{"formula": "KH2PO4 (monoclinic (phase II), 468 K)", "source": "measured", "monoclinic angle β [°]": 92.2}
{"formula": "Tb2WO6", "source": "measured", "monoclinic angle β [°]": 110.53}
{"formula": "Cs2In2Sb3 (monoclinic)", "source": "measured", "monoclinic angle β [°]": 90.7}
{"formula": "Na0.42K0.92Cs0.11Ca1.54Sr0.12Ba0.01Si18.96Al4.86Fe0.02O48(H2O)12.56 (dachiardite)", "source": "measured", "monoclinic angle β [°]": 107.87}